Bandgap
- calcium titanium oxide (CaTiO3): 3.5 eV
- Pb2TiOF(SeO3)2Cl: 3.34 eV